Measured properties

[measured] SiC (ceramic, 2 kg load): Knoop hardness = 1905 kgf/mm²
[measured] Zr0.85Y0.3O2.15 (Fm-3m, cubic zirconia, ZrO2 with 15 mol% Y2O3): Knoop hardness = 1370 kgf/mm²
[measured] LiF: Knoop hardness = 102 kgf/mm²
[measured] MgAl2O4 (Fd-3m, spinel): Knoop hardness = 1600 kgf/mm²
[measured] ZnS (polycrystal, CVD multispectral grade, 100 g load): Knoop hardness = 160 kgf/mm²
[measured] TaC: Knoop hardness = 2010 kgf/mm²
[measured] Cr2O3: Knoop hardness = 3000 kgf/mm²
[measured] UO2.145 (500 g load): Knoop hardness = 880 kgf/mm²
[measured] TaC ((001) face, along [1-10], 298 K): Knoop hardness = 1500 kgf/mm²
[measured] Si3N4: Knoop hardness = 3400 kgf/mm²
[measured] Al (Fm-3m, (001) face, fcc, along [110]): Knoop hardness = 14 kgf/mm²
[measured] CaF2: Knoop hardness = 160 kgf/mm²
[measured] Si (Fd-3m, diamond, 25 g load (H25)): Knoop hardness = 1150 kgf/mm²
[measured] Al2O3: Knoop hardness = 2000 kgf/mm²
[measured] TiN (Fm-3m, NaCl type, 1 N load, sintered, indicative value): Knoop hardness = 1770 kgf/mm²
[measured] GaSb: Knoop hardness = 309 kgf/mm²